Reported measurements

Ti (P63/mmc, α, hcp) | lab-measured | unit cell a = 2.951 Å, c = 4.684 Å
CuS (covellite) | lab-measured | unit cell a = 3.79 Å